{"formula": "SiO2 (amorphous, film, at 1 MHz)", "source": "lab-measured", "static permittivity": 4}
{"formula": "CaSiO3 (ceramic, α (pseudo-wollastonite), microwave frequency)", "source": "lab-measured", "static permittivity": 6.82}
{"formula": "KI (at 1 MHz)", "source": "lab-measured", "static permittivity": 4.94}
{"formula": "Ca0.3Li0.35Sm0.35TiO3 (ceramic, perovskite, microwave, 2 GHz)", "source": "lab-measured", "static permittivity": 114}
{"formula": "LiNbO3 (R3c, along c)", "source": "lab-measured", "static permittivity": 29}
{"formula": "Ba4Nd7.933Bi1.4Ti18O54 (ceramic, at microwave frequencies)", "source": "lab-measured", "static permittivity": 99.1}
{"formula": "La2Be2O5 (along a)", "source": "lab-measured", "static permittivity": 38.7}
{"formula": "Al2O3 (ceramic, 99.9% Al2O3, at 1 kHz, 298 K)", "source": "lab-measured", "static permittivity": 9.9}
{"formula": "SiC (given for both 3C and 6H polytypes)", "source": "lab-measured", "static permittivity": 9.7}
{"formula": "PbIn0.135Mg0.1367Nb0.4083Ti0.32O3 (rhombohedral, poled along [011], multidomain mm2, along [011], 298 K)", "source": "lab-measured", "static permittivity": 5100}
{"formula": "BaTiO3 (ceramic, at 1 kHz, spark plasma sintered)", "source": "lab-measured", "static permittivity": 4301}
{"formula": "KH2AsO4 (clamped (constant strain), in the basal plane)", "source": "lab-measured", "static permittivity": 53}